NdVO4 (I41/amd, powder, zircon, for V-O) | experimental | bond length 1.7 Å
LiMn2O4 (Fd-3m, spinel, 6 equal bonds, for Mn-O) | experimental | bond length 2 Å
SbBr3 (orthorhombic, for Sb-Br) | experimental | bond length 2.5 Å
RhSb2 (P21/c, arsenopyrite type, shorter, bonding metal-metal distance, for Rh-Rh, 298 K) | experimental | bond length 3 Å
Ta (for Ta-Ta, 293 K) | experimental | bond length 2.9 Å
PCl5 (in tetrahedral PCl4+ cation, for P-Cl) | experimental | bond length 2 Å
SbCl3 (Pnma, β, shortest, one of three covalent bonds, for Sb-Cl) | experimental | bond length 2.3 Å
SnS2 (CdI2 type, for Sn-S) | experimental | bond length 2.6 Å